{"formula": "HoAl (for Ho)", "source": "experimental", "effective paramagnetic moment [μB]": 11.25}
{"formula": "YbOs2Si2 (for Yb)", "source": "experimental", "effective paramagnetic moment [μB]": 4.38}
{"formula": "NdAu2Si2 (for Nd)", "source": "experimental", "effective paramagnetic moment [μB]": 3.62}
{"formula": "K2IrCl6 (for Ir)", "source": "experimental", "effective paramagnetic moment [μB]": 1.65}
{"formula": "IrF6 (approximate value, for Ir, 293.6 K)", "source": "experimental", "effective paramagnetic moment [μB]": 2.9}
{"formula": "Cs3Cr2Cl9 (hexagonal, for Cr, 298 K)", "source": "experimental", "effective paramagnetic moment [μB]": 3.82}
{"formula": "Ce0.8Pr0.2Al2 (average over both rare-earth atoms)", "source": "experimental", "effective paramagnetic moment [μB]": 2.72}
{"formula": "KFeCl3 (for Fe, 298 K)", "source": "experimental", "effective paramagnetic moment [μB]": 4.88}
{"formula": "Tb2O3 (for Tb, 296 K)", "source": "experimental", "effective paramagnetic moment [μB]": 9.62}
{"formula": "Tb2(SO4)3(H2O)8 (polycrystal, Curie-Weiss fit 83.5-288.7 K, for Tb)", "source": "experimental", "effective paramagnetic moment [μB]": 9.75}
{"formula": "NpPd3 (P63/mmc, TiNi3 type, for Np)", "source": "experimental", "effective paramagnetic moment [μB]": 2.8}
{"formula": "Cs2VCl6 (for V)", "source": "experimental", "effective paramagnetic moment [μB]": 1.83}
{"formula": "Mn(NH3)6CrO4 (for Mn)", "source": "experimental", "effective paramagnetic moment [μB]": 5.9}
{"formula": "La0.5Bi0.5Mn0.5Fe0.5O3 (Pnma, polycrystal, orthorhombic perovskite, average over Mn and Fe, printed per formula unit with one magnetic atom)", "source": "experimental", "effective paramagnetic moment [μB]": 5.49}
{"formula": "CeRh0.35Pd0.65Sn (P-62m, polycrystal, ZrNiAl type, preferentially oriented grains, fit above 100 K, for Ce, along c)", "source": "experimental", "effective paramagnetic moment [μB]": 2.5}
{"formula": "NiCl2 (for Ni)", "source": "experimental", "effective paramagnetic moment [μB]": 3.32}
{"formula": "PrZn2 (Imma, KHg2 type, for Pr)", "source": "experimental", "effective paramagnetic moment [μB]": 3.56}
{"formula": "VI2 (red, for V, 90 K)", "source": "experimental", "effective paramagnetic moment [μB]": 2.43}
{"formula": "K2TcCl6 (from Curie-Weiss law, for Tc)", "source": "experimental", "effective paramagnetic moment [μB]": 4.3}
{"formula": "Pb3Sn4FeSb2S14 (cylindrite, from Curie constant, paramagnetic regime above 30 K, for Fe)", "source": "experimental", "effective paramagnetic moment [μB]": 4.8}
{"formula": "URu2Si2 (I4/mmm, ThCr2Si2 type, Curie-Weiss fit at high temperatures, field 2 T along c, for U, along c)", "source": "experimental", "effective paramagnetic moment [μB]": 3.51}
{"formula": "ReI4 (nearly amorphous solid, for Re)", "source": "experimental", "effective paramagnetic moment [μB]": 0.9}
{"formula": "CeNi5 (polycrystal, approximate Curie-Weiss fit above 130 K; intermediate-valence Ce, for Ce)", "source": "experimental", "effective paramagnetic moment [μB]": 2.6}
{"formula": "Fe7S8 (ordered NiAs type, for Fe)", "source": "experimental", "effective paramagnetic moment [μB]": 5.93}